| formula | shear modulus [GPa], lab-measured |
|---|---|
| Sn | 16.1 |
| B2O3 (amorphous, 553 K) | 5.49 |